{"formula": "Bi", "source": "lab-measured", "shear modulus [GPa]": 12}
{"formula": "ZrP2O7 (ceramic, about 96% dense, pressureless sintered)", "source": "lab-measured", "shear modulus [GPa]": 35}
{"formula": "Al (polycrystal, Hill average of single-crystal elastic constants, 298 K)", "source": "lab-measured", "shear modulus [GPa]": 26}
{"formula": "SiO2 (amorphous, vitreous silica)", "source": "lab-measured", "shear modulus [GPa]": 30}
{"formula": "Ag (fcc)", "source": "lab-measured", "shear modulus [GPa]": 30}
{"formula": "U (298 K)", "source": "lab-measured", "shear modulus [GPa]": 86}
{"formula": "PbZr0.5Ti0.5O3 (ceramic, sample possibly porous)", "source": "lab-measured", "shear modulus [GPa]": 30}
{"formula": "Mg2SiO4 (forsterite (olivine))", "source": "lab-measured", "shear modulus [GPa]": 82}